Values from experiment

KBr (from oxidised Mg film (MgO), annealed in air, for Mg, 883 K) by measurement -> diffusion coefficient 2.9e-12 cm²/s